Values from experiment

According to lab measurements, Al (polycrystal, commercial-purity Al 1070) has a Young's modulus of 69 GPa.
According to lab measurements, Y3Al5O12 has a Young's modulus of 306.7 GPa.
According to lab measurements, Pt0.823Ru0.177 has a Young's modulus of 217 GPa.
According to lab measurements, SiC (ceramic, pressureless-sintered, purity above 98%) has a Young's modulus of 400 GPa.
According to lab measurements, Si (along [110]) has a Young's modulus of 173 GPa.
In the laboratory, AuSn (P63/mmc, δ, bulk specimen) shows a Young's modulus of 87 GPa.
According to lab measurements, Al6Si2O13 (ceramic, mullite, dense ceramic) has a Young's modulus of 220 GPa.
According to lab measurements, Cu (rolled) has a Young's modulus of 107 GPa.
According to lab measurements, BN (ceramic, along a, 296 K) has a Young's modulus of 85.91 GPa.
According to lab measurements, Cu (polycrystal, rolled and recrystallized, textured, along rolling direction) has a Young's modulus of 70 GPa.
In the laboratory, Hf shows a Young's modulus of 138 GPa.
According to lab measurements, Ta has a Young's modulus of 178 GPa.